{"formula": "BaCa(CO3)2", "source": "measured", "density [g/cm³]": 3.65}
{"formula": "Os (P63/mmc, hcp, 293 K)", "source": "measured", "density [g/cm³]": 22.57}
{"formula": "Sm2(SO4)3(H2O)8 (directly measured density)", "source": "measured", "density [g/cm³]": 2.9}
{"formula": "AgGaSiSe4 (orthorhombic, calculated from X-ray cell, 180 K)", "source": "measured", "density [g/cm³]": 5.003}
{"formula": "TmN (cubic, theoretical (fully dense) density)", "source": "measured", "density [g/cm³]": 10.84}
{"formula": "Sr(ClO3)2 (orthorhombic, 293 K)", "source": "measured", "density [g/cm³]": 3.152}
{"formula": "TiS2 (C6)", "source": "measured", "density [g/cm³]": 3.22}
{"formula": "PbO (litharge, printed as specific gravity)", "source": "measured", "density [g/cm³]": 9.14}